Measured properties

By experiment, one obtains for Si (at 600 nm, 300 K) a refractive index of 3.97.
Measurements on Ca3Cr2Si3O12 (Ia-3d, at 589 nm, uvarovite garnet) yield a refractive index of 1.87.
By experiment, one obtains for CaAl2Si2O8 (at 589 nm, svyatoslavite, least principal value) a refractive index of 1.552.
By experiment, one obtains for BeAlSiO4(OH) (at 589 nm, euclase, middle principal value) a refractive index of 1.657.